| Material | Band gap (eV) |
|---|---|
| platinous sulfide | 0.64 |
| LaPt₄Ge₁₂ | 0 |
| Pt0.5Ni0.5 | 0 |
| LaPt₃P | 0 |